Laboratory data

FeOOH (goethite (α)) by measurement -> formation enthalpy -561.5 kJ/mol
CoO (cubic, 298 K) by measurement -> formation enthalpy -239.3 kJ/mol
SiO2 (cristobalite α) by measurement -> formation enthalpy -908.3 kJ/mol
CrB (orthorhombic, 298 K) by measurement -> formation enthalpy -78.9 kJ/mol
GdRh (298 K) by measurement -> formation enthalpy -140 kJ/mol
B2O3 (crystalline, 298 K) by measurement -> formation enthalpy -1281 kJ/mol
H3PO4 (298.15 K) by measurement -> formation enthalpy -1279 kJ/mol
SnCl2 (298 K) by measurement -> formation enthalpy -328 kJ/mol
WO2 (298 K) by measurement -> formation enthalpy -548.1 kJ/mol
CdSO4 by measurement -> formation enthalpy -934.4 kJ/mol
Be(OH)2 (β, 298.15 K) by measurement -> formation enthalpy -905.8 kJ/mol
Rb2TiCl6 by measurement -> formation enthalpy -1767 kJ/mol